Measured properties

composition, source, refractive index
"CoSO4(H2O)7 (at 589 nm, bieberite, single value)", lab-measured, 1.483
"Al2O3 (sapphire, Cr- or Ti-doped laser host, typical value)", lab-measured, 1.76
"CsLu(SO4)2(H2O)4 (P21/c, at 435 nm, least principal value)", lab-measured, 1.542
"SrCl2(H2O)2 (C2/c, at 589 nm, monoclinic, middle principal value)", lab-measured, 1.5948
"WO3 (film, approximate)", lab-measured, 2.4
"Al2Be3Si6O18 (P6/mcc, at 589 nm, beryl, in the basal plane)", lab-measured, 1.568
"LiIO3 (at 347 nm, along c, 293 K)", lab-measured, 1.82
InP (at 85.5 nm), lab-measured, 0.675
InP (298 K), lab-measured, 3.1
"(NH4)2SiF6 (at 656.3 nm, cryptohalite, cubic)", lab-measured, 1.3682
"BeAlSiO4(OH) (at 589 nm, euclase, birefringent, single value)", lab-measured, 1.66
CuCl (nantokite), lab-measured, 1.97
"Mg3Si4O10(OH)2 (at 589 nm, talc, mean of principal indices)", lab-measured, 1.551
"K3Na(SO4)2 (at 589 nm, glaserite, along c)", lab-measured, 1.4993
"BaS (Fm-3m, rock salt)", lab-measured, 2.16
"H2O (P63/mmc, at 600 nm, ice Ih, 233 K)", lab-measured, 1.3106
Ag (at 750 nm), lab-measured, 0.17
"MgAl(SO4)2F(H2O)14 (at 589 nm, svyazhinite, least principal value)", lab-measured, 1.423
"Cd3As2 (film, at 14500 nm, crystalline film, approximate value)", lab-measured, 6
"Ca5(PO4)2SiO4 (at 589 nm, least principal value)", lab-measured, 1.632
"Ca5(PO4)3Cl (at 589 nm, in the basal plane)", lab-measured, 1.6684
"Fe2SiO4 (Pnma, at 589 nm, fayalite, middle principal value)", lab-measured, 1.869
CuCl (at 488 nm), lab-measured, 2.019
"SnO2 (P42/mnm, at 589 nm, cassiterite, along c)", lab-measured, 2.101